Values from experiment

Q: What piezoelectric coefficient d21 has been measured for Li2SO4(H2O) (left crystal, Y parallel b, Z parallel c)?
A: -0.18 pC/N.